Experiment gives ThSe3 (ZrSe3 type) a unit cell of a = 5.72 Å, b = 4.21 Å, c = 9.64 Å. Experiment gives Ti (Im-3m, β (bcc), high-temperature phase, stable above 1155 K) a unit cell of a = 3.31 Å.